Experimental results

When V2O3 (elastic, 150 to 273 K) is measured, the Debye temperature is 643 K.
Researchers measured Nb3Au (Pm-3n, A15, calorimetric) and found that its Debye temperature is 280 K.
Researchers measured WSi2 (from fit to resistivity curve, along [001], resistivity) and found that its Debye temperature is 613 K.
Researchers measured Tl (P63/mmc, α, hcp) and found that its Debye temperature is 89 K.
When TiO is measured, the Debye temperature is 410 K.
Researchers measured SiI4 (from recoilless fraction, molecular-crystal model) and found that its Debye temperature is 70 K.
Researchers measured Ca (calorimetric) and found that its Debye temperature is 220 K.
Researchers measured Na (fit over the temperature range, calorimetric, 50 to 240 K) and found that its Debye temperature is 172 K.
When Ta is measured, the Debye temperature is 264 K.
When Ca (calorimetric) is measured, the Debye temperature is 229 K.
When Pb is measured, the Debye temperature is 96 K.
When Ta (Im-3m, bcc, approximate, calorimetric) is measured, the Debye temperature is 245 K.